Laboratory data

- La(BrO3)3(H2O)9 (at 589 nm, greatest principal value): refractive index (measured) 1.595
- CaMgSi2O6 (at 589 nm, diopside, middle principal value): refractive index (measured) 1.671